Experimental results

Task: give the experimental result for SrF2 (Fm-3m, fluorite).
Answer: bulk modulus 70 GPa

Q: What bulk modulus has been measured for FeS2 (Pa-3, pyrite, adiabatic, 298 K)?
A: 143 GPa.

Q: What bulk modulus has been measured for Cu0.9842Ga0.0158 (from single-crystal elastic constants, 298 K)?
A: 134 GPa.

Task: give the experimental result for Co (P63/mmc, hcp, self-consistent average of single-crystal elastic constants, 298 K).
Answer: bulk modulus 190 GPa